Experimental results

composition, source, density [g/cm³]
"Ge4Bi2Te7 (trigonal, calculated from X-ray cell)", lab-measured, 6.989
Zr (initial density of shock-test sample), lab-measured, 6.505